Experimental results

- NaI (low-temperature T^3 limit, calorimetric): Debye temperature (experimental) 164 K
- WSi2: Debye temperature (experimental) 715 K
- Pt (Fm-3m, fcc, 298 K): Debye temperature (experimental) 225 K
- U (calorimetric): Debye temperature (experimental) 248 K
- ZrSiO4 (I41/amd, zircon, elastic): Debye temperature (experimental) 725 K
- La1.85Sr0.15CuO4: Debye temperature (experimental) 440 K
- Cu (Debye fit near T = 0.3 theta, calorimetric): Debye temperature (experimental) 310 K
- Bi (Debye fit where cv is half the Dulong-Petit value, calorimetric): Debye temperature (experimental) 120 K